Laboratory data

compound, source, bond length [Å]
"Cr2O3 (eskolaite, mean over octahedral site, for Cr-O)", lab-measured, 1.99
"Fe2P2S6 (C2/m, for P-S)", lab-measured, 2.02
"Si3N4 (α, average of distinct Si-N bonds, for Si-N)", lab-measured, 1.738
"LaOF (fluorite, metal-anion distance, O and F not distinguished, for La-(O,F))", lab-measured, 2.492
"Bi2O3 (α, 3 short bonds, six-coordinate Bi site, for Bi-O)", lab-measured, 2.205
"MnCoSi (Pnma, powder, TiNiSi type, d1, one of two nearest Mn-Mn distances, for Mn-Mn, 298 K)", lab-measured, 3.089
"ICl (α, shorter of two inequivalent I-Cl bonds, for I-Cl)", lab-measured, 2.37
"PuOF (fluorite structure, metal to anion, O and F not distinguished, for Pu-O/F)", lab-measured, 2.47
"NiAs2 (Pbca, α, for As-As)", lab-measured, 2.46
"Rh(NH3)5Br3 (mean metal-ammonia distance, for Rh-N)", lab-measured, 2.056
"H2O (Fd-3m, ice Ic, for O-O)", lab-measured, 2.76
"NpN (Fm-3m, NaCl type, for Np-N)", lab-measured, 2.45
"Ag3AuTe2 (I4132, petzite, shorter of two Ag-Te distances, for Ag-Te)", lab-measured, 2.9
"NbS3 (P-1, type I, triclinic, within S2 pair, for S-S)", lab-measured, 2.05
"Fe2SiO4 (Fd-3m, spinel, for Si-O, 464 K)", lab-measured, 1.655
"KPO2F2 (Pnma, BaSO4 type, for P-O)", lab-measured, 1.457